In the laboratory, SiO2 (quartz, amethyst variety) shows a density of 2.66 g/cm³.

According to lab measurements, LiAlSi2O6 (high-temperature tetragonal spodumene) has a density of 2.41 g/cm³.

According to lab measurements, Al(OH)3 (P-1, nordstrandite, measured specific gravity) has a density of 2.43 g/cm³.

According to lab measurements, Pb5(AsO4)3Cl (mimetesite) has a density of 7.1 g/cm³.

According to lab measurements, InSe has a density of 5.55 g/cm³.

According to lab measurements, MoO3 (299 K) has a density of 4.696 g/cm³.

According to lab measurements, Ta has a density of 16.55 g/cm³.

In the laboratory, Li2ZrCl6 (298 K) shows a density of 2.5 g/cm³.

According to lab measurements, BaCO3 (Pnma, witherite, 299 K) has a density of 4.308 g/cm³.

In the laboratory, CaSiO3 (293 K) shows a density of 2.915 g/cm³.

In the laboratory, Fe (α (bcc)) shows a density of 7.86 g/cm³.

According to lab measurements, Ga (orthorhombic, solid, 302.8 K) has a density of 5.904 g/cm³.